Values from experiment

According to lab measurements, CaCl2(CaO)3(H2O)16 (298 K) has a formation enthalpy of -1833 kcal/mol.
According to lab measurements, SrO (Fm-3m, rock salt) has a formation enthalpy of -141 kcal/mol.
In the laboratory, PbO (β (yellow), 298 K) shows a formation enthalpy of -51.94 kcal/mol.
In the laboratory, InI3 (298 K) shows a formation enthalpy of -57 kcal/mol.
In the laboratory, Th2S3 (298 K) shows a formation enthalpy of -258.6 kcal/mol.
According to lab measurements, UN (298 K) has a formation enthalpy of -70 kcal/mol.
According to lab measurements, NiCl2 (292 K) has a formation enthalpy of -74.53 kcal/mol.
According to lab measurements, SbOCl (298 K) has a formation enthalpy of -91 kcal/mol.
In the laboratory, LiF (from solid metal and gaseous halogen) shows a formation enthalpy of -145.6 kcal/mol.
In the laboratory, BaSO4 (298 K) shows a formation enthalpy of -351.62 kcal/mol.
In the laboratory, BaCO3 (crystalline) shows a formation enthalpy of -283 kcal/mol.
In the laboratory, Ba(BrO3)2(H2O) (298 K) shows a formation enthalpy of -243.84 kcal/mol.
In the laboratory, Cs2CO3 (298 K) shows a formation enthalpy of -274.2 kcal/mol.
According to lab measurements, CrCl2(H2O)2 (298 K) has a formation enthalpy of -237.1 kcal/mol.
According to lab measurements, CrO3 (298 K) has a formation enthalpy of -140.9 kcal/mol.
In the laboratory, ZrO2 (monoclinic, 298 K) shows a formation enthalpy of -259 kcal/mol.
In the laboratory, AuAl2 (298 K) shows a formation enthalpy of -30.2 kcal/mol.
According to lab measurements, TeO2 (291 K) has a formation enthalpy of -77.58 kcal/mol.
In the laboratory, Cr2O3 (R-3c, corundum, 298 K) shows a formation enthalpy of -269.7 kcal/mol.
In the laboratory, FeBr2 (298 K) shows a formation enthalpy of -60.02 kcal/mol.
In the laboratory, CaSO4(H2O)0.5 (α, macro form, 298 K) shows a formation enthalpy of -376.85 kcal/mol.
In the laboratory, SiO2 (β-cristobalite, low-temperature form, below 523 K, 298 K) shows a formation enthalpy of -215.95 kcal/mol.
In the laboratory, CrO2 (298 K) shows a formation enthalpy of -140.9 kcal/mol.
According to lab measurements, BaMoO3 (298 K) has a formation enthalpy of -289 kcal/mol.